{"formula": "Al2O3 (ceramic, 99.8% pure, fine grain (≤5 µm))", "source": "lab-measured", "Vickers hardness [GPa]": 19.3}
{"formula": "Cr2AlC (polycrystal, grain size 27 um, load 300 N, 298 K)", "source": "lab-measured", "Vickers hardness [GPa]": 2.5}